Reported measurements

composition	spontaneous polarisation (measured) [μC/cm²]
BiMnO3 (ceramic, bulk pellet, 220 K)	0.25
LiH3(SeO3)2 (saturation value, along polar axis)	15
SbSI (upper value, at the drop near the second-order phase transition)	29
LiNbO3 (approximate, along c)	70
SbSI (approximate, along c, 273 K)	25
PbFe0.5Ta0.5O3 (perovskite, approximate, 200 K)	10
Na0.47Bi0.47Ba0.06TiO3 (film, approximate, polycrystalline porous film on Pt/TiO2/SiO2/Si)	30
PbZr0.54Ti0.46O3 (film, 350 nm film, high-temperature anneal, switched at 425 kV/cm, 294 K)	21
Ba0.33Sr0.67Nb2O6 (300 K)	23
GdFeO3 (Pnma, orthorhombic perovskite, zero magnetic field, 2 K)	0.12
LiNbO3 (LiNbO3 type, maximum spontaneous polarisation)	71
KH2AsO4 (below Curie temperature)	5